Laboratory data

compound, source, bond length [Å]
"CuCl2(H2O)2 (Pmna, for Cu-O)", measured, 1.959
"Ba4Sm2Cu2O9 (Pnn2, powder, shortest basal Cu-O in CuO5 pyramid; oxygen-deficient O9-z, for Cu-O)", measured, 1.921
"PaOBr3 (C2, to O(1), bridging oxygen, for Pa-O)", measured, 2.14
"AuTe2Cl (Cmcm, for Au-Cl)", measured, 2.93
"Li12Si7 (Pnma, for Li-Li)", measured, 2.546
"CrP (Pnma, MnP type, for Cr-P)", measured, 2.38
"K6C60 (powder, bcc, for K-C)", measured, 3.2
"RbIO3 (α, three short bonds, for I-O)", measured, 1.81